Ti0.9064Cr0.0936 (Im-3m, bcc, 300 K) | experimental | elastic constant C11 133.1 GPa
GaAs (2 K) | experimental | elastic constant C11 121.1 GPa
Fe (Im-3m, bcc, 298 K) | experimental | elastic constant C11 234 GPa
CaWO4 | experimental | elastic constant C11 143.87 GPa
CaCO3 (aragonite, 298 K) | experimental | elastic constant C11 159.58 GPa
ZnO (P63mc, zincite, 298 K) | experimental | elastic constant C11 209.7 GPa
InSb | experimental | elastic constant C11 64 GPa
Ta (bcc) | experimental | elastic constant C11 261 GPa
NH4LiSO4 (II, 285.15 K) | experimental | elastic constant C11 41.61 GPa
V0.825Cr0.175 (Im-3m, bcc, 300 K) | experimental | elastic constant C11 254.9 GPa
KH2PO4 (tetragonal) | experimental | elastic constant C11 72.3 GPa
V (cubic, 293 K) | experimental | elastic constant C11 228 GPa
AlAs | experimental | elastic constant C11 120.2 GPa
LaB6 (300 K) | experimental | elastic constant C11 453.3 GPa
GaSb (293 K) | experimental | elastic constant C11 88.87 GPa
Te (trigonal) | experimental | elastic constant C11 32.7 GPa
RbCl (Fm-3m, rocksalt) | experimental | elastic constant C11 36.4 GPa
Y3Ga5O12 (garnet, 300 K) | experimental | elastic constant C11 290.3 GPa
Mg (hexagonal) | experimental | elastic constant C11 60 GPa
Zn (hexagonal) | experimental | elastic constant C11 179.09 GPa
CaCO3 (calcite, 298 K) | experimental | elastic constant C11 137.4 GPa
SrF2 (Fm-3m, fluorite, 300 K) | experimental | elastic constant C11 123.5 GPa
Al2O3 (R-3c, sapphire) | experimental | elastic constant C11 494 GPa
Ag0.987Cd0.013 | experimental | elastic constant C11 122.8 GPa
Cu0.9Al0.1 | experimental | elastic constant C11 159.5 GPa
Na (cubic, adiabatic, 298 K) | experimental | elastic constant C11 7.3 GPa
V3Si (Pm-3n, A15, 298 K) | experimental | elastic constant C11 287.3 GPa
TiN (film) | experimental | elastic constant C11 625 GPa
MgAl2O4 (cubic) | experimental | elastic constant C11 279 GPa
Zn (hexagonal, 298 K) | experimental | elastic constant C11 161.1 GPa
BaTiO3 (ceramic, poled ceramic, poling axis = 3) | experimental | elastic constant C11 150 GPa
PbMg0.24Nb0.48Ti0.28O3 (PMN-28%PT, orthorhombic-type constants, constant electric field) | experimental | elastic constant C11 193.6 GPa